Measured properties

HfO2 (ceramic, monoclinic, mean value up to 1200 °C) | lab-measured | linear thermal expansion coefficient 6.3 10⁻⁶/K
Cu6Sn5 (NiAs type) | lab-measured | linear thermal expansion coefficient 16.3 10⁻⁶/K
SiC (ceramic, α, pressureless-sintered dense commercial ceramic, 298 to 873 K) | lab-measured | linear thermal expansion coefficient 4.35 10⁻⁶/K
La0.6Sr0.4Co0.2Fe0.8O3 (R-3c, perovskite, in air) | lab-measured | linear thermal expansion coefficient 15.3 10⁻⁶/K